Laboratory data

K2Cd3Te4 (orthorhombic, 193 K) | measured | unit cell a = 15.137 Å, b = 11.307 Å, c = 7.292 Å
U (α, orthorhombic) | measured | unit cell a = 2.858 Å, c = 4.955 Å